Si (fast component, for Pm, 1003 to 1543 K) | lab-measured | diffusion prefactor D0 4.2e-12 cm²/s
La (polycrystal, β, for Au, 873 to 1073 K) | lab-measured | diffusion prefactor D0 0.022 cm²/s
Ag (for Au, 923 to 1233 K) | lab-measured | diffusion prefactor D0 0.32 cm²/s
Ge (for Cu, 973 to 1173 K) | lab-measured | diffusion prefactor D0 0.00019 cm²/s
Pd0.4Ag0.6 (foil not annealed, for D) | lab-measured | diffusion prefactor D0 0.003 cm²/s
Fe0.959Mn0.041 (γ, 0.02 wt% C, for Mn, 1353 to 1723 K) | lab-measured | diffusion prefactor D0 0.57 cm²/s
Zn (dilute, for Hg, along c, 533 to 685 K) | lab-measured | diffusion prefactor D0 0.056 cm²/s
Cu0.55Zn0.45 (β-brass, below 1100 K, for Zn) | lab-measured | diffusion prefactor D0 0.024 cm²/s